Measured properties

As measured, Fe0.894Mn0.106 (for Fe, 1263 to 1513 K) is found to have a diffusion prefactor D0 of 0.35 cm²/s. Mo (for Mo) was studied experimentally, and its diffusion prefactor D0 equals 0.4 cm²/s. As measured, Pb (for Zn, 453 to 573 K) is found to have a diffusion prefactor D0 of 0.0165 cm²/s. Fe (α, interdiffusion, 0.6-4.6 at.% As, for As) was studied experimentally, and its diffusion prefactor D0 equals 4.3 cm²/s. As measured, Pb (for Hg, 466 to 573 K) is found to have a diffusion prefactor D0 of 1.05 cm²/s. As measured, Zr (Im-3m, polycrystal, β, for Cr, 1187 to 1513 K) is found to have a diffusion prefactor D0 of 0.007 cm²/s. As measured, Ni0.9916Cr0.0084 (for C, 873 to 1173 K) is found to have a diffusion prefactor D0 of 0.15 cm²/s. Fe (polycrystal, α, for K, 773 to 1073 K) was studied experimentally, and its diffusion prefactor D0 equals 0.036 cm²/s. Ti (polycrystal, β, second of two Arrhenius terms, for P, 1223 to 1873 K) was studied experimentally, and its diffusion prefactor D0 equals 5 cm²/s. Fe (α, dilute, below 1800 K, for Co) was studied experimentally, and its diffusion prefactor D0 equals 0.4 cm²/s. As measured, Fe0.88Zn0.12 (interdiffusion, for Zn, 1068 to 1169 K) is found to have a diffusion prefactor D0 of 2 cm²/s. GaAs (for Si, 1123 to 1323 K) was studied experimentally, and its diffusion prefactor D0 equals 0.11 cm²/s. V (for V, 997 to 1815 K) was studied experimentally, and its diffusion prefactor D0 equals 0.288 cm²/s. As measured, Ag (for As, 915 to 1213 K) is found to have a diffusion prefactor D0 of 0.042 cm²/s. As measured, Fe2SiO4 (fayalite, for Mg, along c, 1398 to 1473 K) is found to have a diffusion prefactor D0 of 0.029 cm²/s. As measured, Sm (polycrystal, α, for C, 773 to 1173 K) is found to have a diffusion prefactor D0 of 3.6 cm²/s. Al2O3 (R-3c, α, for Ni, 1473 to 1973 K) was studied experimentally, and its diffusion prefactor D0 equals 2.5e-06 cm²/s. ZnS (middle temperature branch, for Zn, 1223 to 1303 K) was studied experimentally, and its diffusion prefactor D0 equals 15000 cm²/s. KAlSi3O8 (low sanidine, for Ar) was studied experimentally, and its diffusion prefactor D0 equals 0.037 cm²/s. As measured, Pr (Im-3m, polycrystal, bcc, for Cu, 1086 to 1187 K) is found to have a diffusion prefactor D0 of 0.057 cm²/s. GaAs (interstitial, for Li) was studied experimentally, and its diffusion prefactor D0 equals 0.53 cm²/s. Ag (approximate value, for Ag) was studied experimentally, and its diffusion prefactor D0 equals 0.72 cm²/s. Fe0.778Cr0.222 (for Fe, 1273 to 1473 K) was studied experimentally, and its diffusion prefactor D0 equals 0.115 cm²/s. As measured, In (for Ag, along a, 293 to 423 K) is found to have a diffusion prefactor D0 of 0.52 cm²/s. As measured, Si (interstitial diffusion, for H, 1365 to 1473 K) is found to have a diffusion prefactor D0 of 0.01 cm²/s. Ag (through the crystal, not grain boundary, for Ag) was studied experimentally, and its diffusion prefactor D0 equals 0.4 cm²/s. Au (for Al, 773 to 1223 K) was studied experimentally, and its diffusion prefactor D0 equals 0.052 cm²/s. As measured, Ti (Im-3m, β, below about 1200 C, for Mo) is found to have a diffusion prefactor D0 of 0.0007 cm²/s. As measured, Cu2O (for Zn, 873 to 1173 K) is found to have a diffusion prefactor D0 of 1.7e-08 cm²/s. Fe (for C) was studied experimentally, and its diffusion prefactor D0 equals 0.2 cm²/s. As measured, Cu (for Zn, 663 to 1083 K) is found to have a diffusion prefactor D0 of 0.3 cm²/s. As measured, Al0.9337Mg0.0663 (polycrystal, for Zn, 688 to 848 K) is found to have a diffusion prefactor D0 of 0.5 cm²/s.